Measurements on In (298 K) yield a thermal conductivity of 82.1 W/(m K).

Measurements on V (polycrystal, 573.2 K) yield a thermal conductivity of 33 W/(m K).

By experiment, one obtains for TiO2 (not direction-resolved, 300 K) a thermal conductivity of 8.4 W/(m K).

Measurements on Ag (rounded value) yield a thermal conductivity of 430 W/(m K).

By experiment, one obtains for PbTe (polycrystal, 6.1e+18 carriers per cm³, total, p-type, Ag-doped, spark plasma sintered, 100 nm to 1 um grains, 95% dense, 298 K) a thermal conductivity of 2.7 W/(m K).

By experiment, one obtains for Y3Al5O12 (ceramic, Nd-doped, 298 K) a thermal conductivity of 10.5 W/(m K).

By experiment, one obtains for LiSrAlF6 (P-31c, along c) a thermal conductivity of 3.1 W/(m K).

By experiment, one obtains for Ge (200 K) a thermal conductivity of 96.8 W/(m K).